compound & method & activation energy of diffusion [kcal/mol] \\
\hline
Ge (for Sb) & experiment & 57 \\
U0.9Mo0.1 (γ, chemical interdiffusion, for Mo, 1123 to 1323 K) & experiment & 57 \\
U (γ, chemical diffusion, up to solubility limit, for Ce, 1073 to 1273 K) & experiment & 66 \\
ThN (chemical diffusion, composition average, for N, 2173 to 2673 K) & experiment & 99 \\
Co0.896Fe0.104 (polycrystal, fcc, for Co, 1333 to 1583 K) & experiment & 56 \\
Fe0.92Si0.08 (α, chemical interdiffusion, for Si, 1073 to 1673 K) & experiment & 59 \\
Co (ferromagnetic, 808 C to Curie point, for Zn) & experiment & 64 \\
Ag0.945Tl0.055 (polycrystal, for Ag, 913 to 1073 K) & experiment & 38 \\
Fe (α (bcc), for Ni) & experiment & 62 \\
Ti (Im-3m, β, for Nb, 1173 to 1523 K) & experiment & 35 \\
UO2 (for U) & experiment & 98 \\
Cu (for Zn, 873 to 1323 K) & experiment & 46 \\
Fe (γ (fcc), for C) & experiment & 32 \\
Nb (for Co) & experiment & 70 \\
ZnCr2O4 (spinel, for Zn) & experiment & 85 \\
U (P42/mnm, polycrystal, β, for U, 963 to 1023 K) & experiment & 44 \\
Pt (14.9 at% Ni alloy, for Ni, 1316 to 1674 K) & experiment & 43 \\
Mo0.5Nb0.5 (interdiffusion, for Mo, 2073 to 2438 K) & experiment & 137 \\
Cu0.92Al0.08 (for Al) & experiment & 43 \\
Ti (Im-3m, β, bcc, for Cr) & experiment & 35 \\
SiO2 (amorphous, vitreous silica, Infrasil fused quartz, for Na, 846 to 1273 K) & experiment & 21 \\
Sn (for Hg, in the basal plane, 447 to 499 K) & experiment & 27 \\
Zn0.9911Ag0.0089 (for Ag, along c, 593 to 688 K) & experiment & 26 \\
Ta (for Ta, 1473 to 2573 K) & experiment & 99 \\